As measured, GdS (298 K) is found to have a formation enthalpy of -440 kJ/mol.
As measured, MnSO4 (orthorhombic) is found to have a formation enthalpy of -1065.2 kJ/mol.
As measured, NH4Cl (Pm-3m, CsCl type, 298 K) is found to have a formation enthalpy of -314.6 kJ/mol.
As measured, MnO2 (pyrolusite, 298 K) is found to have a formation enthalpy of -520.7 kJ/mol.
As measured, NaReO4 is found to have a formation enthalpy of -1043.5 kJ/mol.
NaCl (298.15 K) was studied experimentally, and its formation enthalpy equals -411.65 kJ/mol.
Pt2Si was studied experimentally, and its formation enthalpy equals -213.4 kJ/mol.
As measured, Se (amorphous, vitreous, relative to gray Se, 298 K) is found to have a formation enthalpy of 5 kJ/mol.
Th(SO4)2(H2O)8 (298.15 K) was studied experimentally, and its formation enthalpy equals -4890 kJ/mol.
B2O3 (crystalline, 298 K) was studied experimentally, and its formation enthalpy equals -1272.8 kJ/mol.
As measured, WC (298.15 K) is found to have a formation enthalpy of -40.47 kJ/mol.
HoOCl (298 K) was studied experimentally, and its formation enthalpy equals -991 kJ/mol.
As measured, IrO2 (tetragonal) is found to have a formation enthalpy of -242 kJ/mol.
Pb3(PO4)2 (hexagonal, 298 K) was studied experimentally, and its formation enthalpy equals -2595.3 kJ/mol.
As measured, KN(NO2)2 is found to have a formation enthalpy of -264.18 kJ/mol.
As measured, Cr2O3 (298 K) is found to have a formation enthalpy of -1200 kJ/mol.